Reported measurements

- Ca6Al2(SO4)3(OH)12(H2O)24 (P63/mmc, ettringite): density (measured) 1.77 g/cm³
- Rh (fcc, 293 K): density (measured) 12.44 g/cm³
- Ba4GeSb2Se11 (orthorhombic): density (measured) 5.404 g/cm³
- Al2SiO5 (sillimanite, natural, 298 K): density (measured) 3.162 g/cm³
- Na6Ca2Al6Si6O24(CO3)2 (cancrinite): density (measured) 2.45 g/cm³
- MgO (magnesia): density (measured) 3.58 g/cm³
- U (β, 993 K): density (measured) 18.13 g/cm³
- YN (Fm-3m, B1): density (measured) 5.89 g/cm³
- Fe0.5Ni0.5As2 (Pnnm, loellingite): density (measured) 7.28 g/cm³
- Ca2P2O7(H2O)5 (monoclinic, 298 K): density (measured) 2.25 g/cm³
- Mn2(AsO4)(OH) (P21/c, sarkinite, from X-ray cell): density (measured) 4.2 g/cm³
- CaSO4(H2O)2 (C2/c, gypsum, relative density): density (measured) 2.3 g/cm³
- NaReO4 (I41/a): density (measured) 5.39 g/cm³
- AlN (298 K): density (measured) 3.23 g/cm³
- Gd3Sc2Ga3O12 (garnet, undoped, 300 K): density (measured) 6.439 g/cm³
- Fe2O3 (approximate, 293 K): density (measured) 5.19 g/cm³
- Pt (initial density of shock samples): density (measured) 21.419 g/cm³
- Na2SO4 (Fddd, thenardite): density (measured) 2.664 g/cm³
- PbCu(SO4)(OH)2 (linarite, specific gravity): density (measured) 5.35 g/cm³
- Yb (Im-3m, β, bcc, 1071 K): density (measured) 6.56 g/cm³
- BaMn2Fe16O27 (P63/mmc, W-type): density (measured) 5.3 g/cm³
- NaMnF3: density (measured) 3.48 g/cm³
- Mn3B4 (orthorhombic, theoretical density): density (measured) 5.98 g/cm³
- BaGeSe3 (orthorhombic, directly measured, below X-ray density): density (measured) 4.74 g/cm³
- MgAl2O4 (Fd-3m, spinel, 298 K): density (measured) 3.578 g/cm³
- Mn(ClO4)2(H2O)6 (hexagonal, Mg(ClO4)2(H2O)6 (H4_11) type): density (measured) 2.102 g/cm³
- NbS2: density (measured) 4.4 g/cm³
- BaLiF3: density (measured) 5.24 g/cm³
- RbCl (Fm-3m, rock salt, X-ray density, 300 K): density (measured) 2.825 g/cm³
- NH4Fe(SO4)2(H2O)12 (alum, 298 K): density (measured) 1.71 g/cm³
- SiC (β): density (measured) 3.215 g/cm³
- Ca2Al(OH)6I(H2O)2 (R-3, iodoaluminate AFm): density (measured) 2.421 g/cm³